Values from experiment

Os (P63/mmc, hcp, 273 K) was studied experimentally, and its resistivity equals 9.5 μΩ cm.
HfN (Fm-3m, NaCl type) was studied experimentally, and its resistivity equals 26 μΩ cm.
As measured, W (293 K) is found to have a resistivity of 5.49 μΩ cm.
As measured, Cu (annealed, 293 K) is found to have a resistivity of 1.724 μΩ cm.